formula & method & second-harmonic coefficient [pm/V] \\
\hline
Ba2NaNb5O15 (at 1064.2 nm, d32) & experiment & -14.55 \\
K2Ce(NO3)5(H2O)2 (at 1064.2 nm, d32, magnitude; sign opposite to d31) & experiment & 1.1 \\